- Cs2Zn(H2O)6(SO4)2: unit cell (experimental) a = 9.314 Å, b = 12.817 Å, c = 6.369 Å
- Sr(Fe0.5U0.5)O3 (Fm-3m, (NH4)3FeF6 type): unit cell (experimental) a = 8.11 Å
- FeSi2 (P4/mmm, tetragonal): unit cell (experimental) a = 2.684 Å, c = 5.128 Å
- SiC (84R): unit cell (experimental) a = 3.079 Å, c = 211.543 Å
- MoSe2 (R3m, 3R): unit cell (experimental) c = 19.392 Å
- Rb2Ti(O2)Cl4(H2O) (orthorhombic): unit cell (experimental) a = 14.32 Å, b = 13.74 Å, c = 10.053 Å
- AuSb2 (Pa-3, aurostibite): unit cell (experimental) a = 6.646 Å
- MgNiZn (Fd-3m, C15 (Cu2Mg type)): unit cell (experimental) a = 6.96 Å